{"formula": "Cd0.55Mn0.45Te (CdTe-like LO1 mode of mixed crystal, 300 K)", "source": "experimental", "zone-centre LO phonon [meV]": 19}
{"formula": "AgBr (4.2 K)", "source": "experimental", "zone-centre LO phonon [meV]": 17}